Experimental results

In the laboratory, W (973 K) shows a thermal conductivity of 120 W/(m K).
According to lab measurements, NaCl (halite, 673 K) has a thermal conductivity of 2.1 W/(m K).
According to lab measurements, Al (100 K) has a thermal conductivity of 295 W/(m K).
In the laboratory, SiC (ceramic, hot-pressed with about 2 wt% BeO, 298 K) shows a thermal conductivity of 270 W/(m K).
In the laboratory, Al (high purity, 77 K) shows a thermal conductivity of 410 W/(m K).
In the laboratory, Lu (along c, 298 K) shows a thermal conductivity of 23 W/(m K).
In the laboratory, SiO2 (quartz, along c, 323 K) shows a thermal conductivity of 12 W/(m K).
In the laboratory, Mg (291 K) shows a thermal conductivity of 158 W/(m K).
According to lab measurements, CeO2 (ceramic) has a thermal conductivity of 12 W/(m K).
In the laboratory, Fe0.894Cr0.100Mo0.006 (polycrystal, bcc, smoothed by linear fit, 360 K) shows a thermal conductivity of 32 W/(m K).
According to lab measurements, ZrB2 (ceramic, sample density 5.49 g/cm3, 2273 K) has a thermal conductivity of 44 W/(m K).
According to lab measurements, AgBr (cubic, 250 K) has a thermal conductivity of 1.1 W/(m K).
In the laboratory, Pb (173 K) shows a thermal conductivity of 41 W/(m K).
According to lab measurements, SrO (cubic, 293 K) has a thermal conductivity of 5 W/(m K).
In the laboratory, SiO2 (quartz, in the basal plane, 623 K) shows a thermal conductivity of 3.3 W/(m K).
According to lab measurements, Al2O3 (ceramic, 1873 K) has a thermal conductivity of 7.6 W/(m K).